LiCl (cF8) | measured | unit cell a = 5.13 Å
Ti3SiC2 (hexagonal) | measured | unit cell a = 3.062 Å
Pb6SO4F10 (pseudograndreefite) | measured | unit cell a = 8.518 Å, b = 19.574 Å, c = 8.493 Å
LaBa1.4Ca0.6Cu3O7 (powder, La-123, perovskite-related, oxygen content 7+delta) | measured | unit cell a = 3.883 Å, c = 11.66 Å
LuMo6S8 (R-3, rhombohedral, hexagonal axes) | measured | unit cell a = 9.08 Å, c = 11.15 Å
Gd0.27In0.24Au0.49 (Im-3m, powder, W type, disordered cubic subcell, annealed at 500 C) | measured | unit cell a = 3.469 Å
UHg2 (P6/mmm, AlB2 type) | measured | unit cell a = 4.976 Å, c = 3.218 Å
Ni5P2 (powder, LT) | measured | unit cell a = 6.617 Å, c = 12.288 Å
Ca2AlNbO6 | measured | unit cell a = 5.377 Å, b = 5.415 Å, c = 7.626 Å
SiC (393R) | measured | unit cell a = 3.079 Å
PrOs4Sb12 (Im-3, filled skutterudite) | measured | unit cell a = 9.299 Å
AmO (Fm-3m, NaCl type, 298 K) | measured | unit cell a = 5.05 Å
IrSn1.5S1.5 (skutterudite) | measured | unit cell a = 8.706 Å
ZnGa2S4 (tetragonal) | measured | unit cell a = 5.29 Å
MgFe0.8Cr1.2O4 (Fd-3m, powder, spinel) | measured | unit cell a = 8.327 Å
Eu1.45Y0.45Ca1.1Fe3.9Si0.6Ge0.5O12 (Ia-3d, film, garnet, LPE film) | measured | unit cell a = 12.385 Å
Mg0.4375Al0.875Mn1.6875O4 (spinel) | measured | unit cell a = 8.29 Å
U4O9 (cubic, based on CaF2 type) | measured | unit cell a = 5.43 Å
EuTe (Fm-3m, NaCl type) | measured | unit cell a = 6.584 Å
Cu2HgSnS4 (I-42m, stannite, 300 K) | measured | unit cell a = 5.566 Å, c = 10.88 Å
Nd2O3 (P-3m1, D5_2 type) | measured | unit cell a = 3.85 Å, c = 6.02 Å
Rb2AgI3 (K2AgI3 type) | measured | unit cell a = 20 Å, b = 10.3 Å, c = 4.9 Å
EuIn (P4/mmm, AuCu type) | measured | unit cell a = 5.351 Å, c = 4.288 Å
Li (Fm-3m, fcc A1, cold-worked at 78 K, 78 K) | measured | unit cell a = 4.4 Å
CoFe2O4 (film, inverse spinel, out-of-plane, strained epitaxial film on (110) MgO, along [110]) | measured | unit cell a = 8.33 Å
Zr0.85Nb0.15Ni2Ga (Fm-3m, powder, Heusler, 300 K) | measured | unit cell a = 6.074 Å
Li (P63/mmc, α, hcp, low-temperature phase) | measured | unit cell a = 3.111 Å
BaO | measured | unit cell a = 5.52 Å
InS (orthorhombic) | measured | unit cell a = 4.447 Å, b = 10.648 Å, c = 3.944 Å
NiAs2 (marcasite, 298 K) | measured | unit cell c = 3.539 Å
Y3Ga3Cr0.5In1.5O12 (Ia-3d, garnet) | measured | unit cell a = 12.48 Å
MgTiO3 (R-3, powder, geikielite, 673 K) | measured | unit cell a = 5.071 Å, c = 13.963 Å